Laboratory data

According to lab measurements, Mg2SiO4 (forsterite, yellow light, middle principal value) has a refractive index of 1.7.
In the laboratory, PbCO3 (Pnma, at 578.2 nm, cerussite, least principal value) shows a refractive index of 1.8.
According to lab measurements, KIO4 (I41/a, at 589 nm, tetragonal, in the basal plane) has a refractive index of 1.6.
In the laboratory, Fe3(PO4)2 (P21/c, at 589 nm, sarcopside, natural mineral, least principal value) shows a refractive index of 1.7.
According to lab measurements, Na2SbF5 (at 589 nm, greatest principal value) has a refractive index of 1.5.
According to lab measurements, K2S2O6 (at 589 nm, trigonal, along c) has a refractive index of 1.5.
According to lab measurements, MgF2 (at 6000 nm, along c) has a refractive index of 1.3.
In the laboratory, Ca3(VO4)2 (R3c, at 2720 nm, II, trigonal, along c, 295 K) shows a refractive index of 1.8.
In the laboratory, CaCO3 (Pnma, at 643 nm, aragonite, least principal value, 291 K) shows a refractive index of 1.5.
In the laboratory, CaSO4(H2O)0.5 (at 589 nm, β-hemihydrate, varies with preparation method, greatest principal value) shows a refractive index of 1.6.
In the laboratory, SnO2 (P42/mnm, at 589 nm, cassiterite, yellow light, along c) shows a refractive index of 2.1.
According to lab measurements, CrPO4(H2O)6 (at 589 nm, triclinic, middle principal value) has a refractive index of 1.6.
According to lab measurements, CaAl2Si7O18(H2O)6 (at 589 nm, heulandite, mean refractive index) has a refractive index of 1.5.
In the laboratory, NaCa3(UO2)(CO3)3(SO4)F(H2O)10 (at 589 nm, greatest principal value) shows a refractive index of 1.5.
According to lab measurements, SiO2 (at 589 nm, 4-coordinate polymorph) has a refractive index of 1.5.
In the laboratory, Al2O3 (film, at 550 nm, listed at 313 K, probably substrate temperature) shows a refractive index of 1.6.